Reported measurements

K2Se (Fm-3m, fluorite) by measurement -> unit cell a = 7.68 Å